Laboratory data

formula	unit cell (lab-measured)
SiO2 (silica-ZSM-12 (MTW), porosil framework, may contain organic template)	a = 24.9 Å, b = 5 Å, c = 24.3 Å
PuIn (P4/mmm, CuAu type)	a = 4.81 Å, c = 4.54 Å
Co2TiSn (Heusler)	a = 6.08 Å
Cd6Dy (Im-3, 1/1 approximant, Tsai-type)	a = 15.46 Å
Mg1.5Al0.5Ni (powder, cubic, nanocrystalline, mechanically alloyed and annealed)	a = 3.15 Å
Cu2SnTe3	a = 6.04 Å
LaB5O9 (β)	a = 6.44 Å, b = 11.69 Å, c = 8.17 Å
MnWO4 (powder, NiWO4 type)	b = 5.77 Å
(NH4)2VF5(H2O) (cubic)	a = 8.42 Å
KYbSiS4 (monoclinic)	b = 6.56 Å
Fe3(PO4)2(H2O)8 (vivianite)	a = 10.02 Å, b = 13.44 Å, c = 4.72 Å
BeNi (Pm-3m, B2)	a = 2.62 Å
Zn0.84Mg0.16Fe(SO4)2(OH)(H2O)7 (zincobotryogen, 293 K)	a = 10.5 Å, b = 17.8 Å, c = 7.13 Å
Mn4Nd6Si6O24(OH)2 (apatite, hydrothermally synthesized)	a = 9.5 Å, c = 6.9 Å
VSe2 (octahedral coordination)	a = 3.36 Å, c = 6.11 Å
KLaO2 (R-3m, powder, α-NaFeO2 type)	a = 3.7 Å, c = 18.71 Å
Li2MoO4	a = 14.24 Å
Sr5Mn3.6Fe1.4O14.35 (P63/mmc, 10H perovskite)	a = 5.45 Å, c = 22.38 Å
Fe (Im-3m, α (bcc), 1183 K)	a = 2.9 Å
Mo0.05Si0.25V0.70 (Pm-3n, A15)	a = 4.74 Å
TbMn1.6Fe0.4 (Fd-3m, polycrystal, C15 Laves, MgCu2 type)	a = 7.56 Å
YBa2Cu3O7 (orthorhombic)	a = 3.82 Å, b = 3.88 Å, c = 11.68 Å
HoB15.5CN (trigonal)	a = 5.59 Å, c = 10.88 Å
MgB2 (polycrystal, in situ reacted in iron-sheathed tape, along c)	c = 3.52 Å